Measured properties

According to lab measurements, CsBeF3 (α) has a melting point of 475 °C. In the laboratory, HfC (cubic, listed as melting or decomposition) shows a melting point of 3930 °C. In the laboratory, MnAs (NiAs type) shows a melting point of 935 °C. In the laboratory, Ag2S (high argentite) shows a melting point of 838 °C. According to lab measurements, HfB2 (P6/mmm, AlB2 type) has a melting point of 3250 °C. In the laboratory, USb shows a melting point of 1850 °C. According to lab measurements, V3B2 (tetragonal) has a melting point of 1900 °C. According to lab measurements, MgF2 (P42/mnm, rutile) has a melting point of 1260 °C. According to lab measurements, MnBr2 has a melting point of 695 °C. According to lab measurements, Zr2Be17 (incongruent) has a melting point of 1560 °C. According to lab measurements, Sb2S3 (artificial) has a melting point of 548 °C. According to lab measurements, CrB2 has a melting point of 2190 °C. In the laboratory, Ti(OTeF5)4 shows a melting point of 84 °C. In the laboratory, SeOF4 (dimeric molecular solid) shows a melting point of -12 °C. In the laboratory, N (solid) shows a melting point of -210 °C. In the laboratory, Ni2Si (congruent) shows a melting point of 1290 °C.